[measured] Ca2FeMoO6 (double perovskite): Curie temperature = 365 K